Reported measurements

formula	refractive index (measured)
LiTaO3 (at 1058 nm, in the basal plane)	2.1
Cd2MgCl6(H2O)12 (at 589 nm, greatest principal value, 298 K)	1.6
KY(WO4)2 (C2/c, at 1000 nm, monoclinic I2/c, middle principal value)	2
ZnSe (at 548 nm, cubic, point group -43m)	2.7
GaAs (300 K)	3.7
C (Fd-3m, polycrystal, at 10000 nm, diamond, CVD, 298 K)	2.4
BaMn2FeO(Si2O7)(OH) (at 589 nm, orthoericssonite, natural, Japan, middle principal value)	1.8
Na3(SO4)(NO3)(H2O) (at 589 nm, darapskite, monoclinic, middle principal value)	1.5
KNbO3 (at 488 nm, along c)	2.4
ZnCO3 (at 589 nm, rhombohedral, in the basal plane)	1.9
CaF2 (average index)	1.4
Al2SiO5 (Pnnm, at 589 nm, andalusite, average of the mineral's range, middle principal value)	1.6
CsICl2 (at 589 nm, along c)	2.1
SiO2 (at 589 nm, silica-ZSM-48, mean index, microporous framework)	1.4
PbSO4 (Pnma, at 430.8 nm, anglesite, least principal value, 293 K)	1.9
Ca(UO2)2(VO4)2(H2O)4 (at 589 nm, middle principal value)	1.9
Al2O3 (R-3c, at 500 nm, sapphire)	1.8
Yb0.08Y0.92Al3(BO3)4 (at 404.67 nm, 8 at.% Yb on Y site, along c)	1.7
BiFeO3 (film, at 445 nm, rhombohedral perovskite, approximate peak value, sol-gel film on Si, trace Bi2Fe4O9, 298 K)	2.6
Ta (at 561 nm, bulk)	2.5
NaCaAlF6(H2O) (at 589 nm, greatest principal value)	1.4
PbTiO3 (at 589 nm, tetragonal)	2.8
CeO2 (film, visible, wavelength not stated; laser-assisted deposition)	2
Ca2Nb2O7 (monoclinic 2, greatest principal value)	2.2
NaCa2Al5Si5O20(H2O)6 (at 589 nm, thomsonite, least principal value)	1.5
(UO3)4(H2O)5 (at 589 nm, least principal value)	1.8
PbTe	5.8
(SbO)2WO4 (P21212, at 589 nm, tungstibite, middle principal value)	2.4
LiBr (at 589 nm, 298 K)	1.8
Tl2SeO4 (at 589 nm, orthorhombic, middle principal value)	2
LiAlSi2O6 (C2/m, at 589 nm, spodumene, least principal value)	1.6
Al4(SO4)(OH)10(H2O)5 (at 589 nm, felsöbanyaite, in the basal plane)	1.5